{"formula": "NH4Mg(PO3)3 (P-6c2, powder, benitoite type)", "source": "measured", "unit cell": "a = 6.698 Å, c = 9.831 Å"}
{"formula": "NH4H2AsO4 (I-42d, tetragonal)", "source": "measured", "unit cell": "c = 7.752 Å"}
{"formula": "GaN (300 K)", "source": "measured", "unit cell": "a = 3.189 Å, c = 5.185 Å"}
{"formula": "Bi0.8Nd0.2FeO3 (ceramic, triclinic perovskite)", "source": "measured", "unit cell": "a = 3.907 Å, b = 3.911 Å, c = 3.9 Å"}
{"formula": "InN (P63mc, film, wurtzite, In-polar c-plane film on GaN buffer, in-plane strain +6.50e-4)", "source": "measured", "unit cell": "a = 3.54 Å, c = 5.699 Å"}
{"formula": "Er (P63/mmc, hcp, 298 K)", "source": "measured", "unit cell": "a = 3.559 Å, c = 5.588 Å"}
{"formula": "Sc2O3 (Ia-3, bixbyite)", "source": "measured", "unit cell": "a = 9.844 Å"}
{"formula": "Al7Cr (monoclinic)", "source": "measured", "unit cell": "a = 25.196 Å, b = 7.574 Å, c = 10.949 Å"}
{"formula": "BaAl2B2O7 (R32)", "source": "measured", "unit cell": "a = 5.001 Å, c = 24.387 Å"}
{"formula": "LaSi2 (I41/amd, ThSi2 type)", "source": "measured", "unit cell": "a = 4.27 Å, c = 13.74 Å"}
{"formula": "LaCrO3 (powder, orthorhombic perovskite, Pbnm)", "source": "measured", "unit cell": "a = 5.509 Å, b = 5.473 Å, c = 7.754 Å"}
{"formula": "LaP (cubic)", "source": "measured", "unit cell": "a = 6.02 Å"}
{"formula": "Ag3AsS3 (R3c, proustite)", "source": "measured", "unit cell": "a = 10.74 Å"}
{"formula": "K2HgNi(NO2)6 (J2_1 or related type, cubic)", "source": "measured", "unit cell": "a = 10.31 Å"}
{"formula": "Na5Dy9F32 (orthorhombic)", "source": "measured", "unit cell": "a = 5.547 Å, b = 39.23 Å, c = 7.845 Å"}
{"formula": "GdIr2Ge2", "source": "measured", "unit cell": "a = 4.113 Å, b = 4.207 Å, c = 10.167 Å"}
{"formula": "Fe (Im-3m, α, bcc, 588 K)", "source": "measured", "unit cell": "a = 2.877 Å"}
{"formula": "CaAl2Si2O8 (P6/mmm, hexagonal)", "source": "measured", "unit cell": "a = 5.1 Å, c = 14.72 Å"}
{"formula": "Mo4.8Si3C0.6 (P63/mcm, D8_8)", "source": "measured", "unit cell": "a = 7.286 Å, c = 5.046 Å"}
{"formula": "Ga0.10Al0.90PO4 (291 K)", "source": "measured", "unit cell": "a = 4.939 Å, c = 10.967 Å"}
{"formula": "PrInAu (P-62m, powder, Fe2P type)", "source": "measured", "unit cell": "a = 7.688 Å"}
{"formula": "Al2(PO4)F2(OH)(H2O)7 (fluellite)", "source": "measured", "unit cell": "a = 8.546 Å, b = 11.222 Å, c = 21.158 Å"}
{"formula": "CdCe (Pm-3m, CsCl type, 298 K)", "source": "measured", "unit cell": "a = 3.855 Å"}
{"formula": "UBe12.49Cu0.51 (powder, nominal composition, same arc cast and annealed, 298 K)", "source": "measured", "unit cell": "a = 10.277 Å"}